Laboratory data

Researchers measured Fe3GaAs (disordered hexagonal) and found that its unit cell is a = 4.006 Å.
When Mn2Cl(OH)3 (kempite) is measured, the unit cell is a = 6.47 Å, b = 9.52 Å, c = 7.12 Å.
When Ag2CdGeS4 (orthorhombic) is measured, the unit cell is c = 6.593 Å.
When Ca2Ce3F(SiO4)3 (P63/m, apatite) is measured, the unit cell is a = 9.605 Å, c = 7.055 Å.
Researchers measured Pb10Te6O20(OH)14(SO4)(H2O)5 (schieffelinite, orthorhombic) and found that its unit cell is c = 10.47 Å.
When BaHI (P4/nmm, PbFCl type) is measured, the unit cell is a = 4.828 Å, c = 7.867 Å.
When V2C0.92 (hexagonal, carbon-poor limit, 31.5 at.% C, 1450 C equilibration) is measured, the unit cell is a = 2.886 Å.
Researchers measured BaMg(CO3)2 (R32, norsethite, 298 K) and found that its unit cell is a = 5.02 Å, c = 16.75 Å.
Researchers measured K2Sn2S5 (monoclinic) and found that its unit cell is a = 11.072 Å.
Researchers measured SrAl3ErSiO3N4 (hexagonal) and found that its unit cell is a = 6.065 Å, c = 9.859 Å.
When Pa (α, tetragonal) is measured, the unit cell is a = 3.925 Å, c = 3.238 Å.
Researchers measured Mo3O (cubic, anti-BiF3 type, deficit structure, assigned formula) and found that its unit cell is a = 5.549 Å.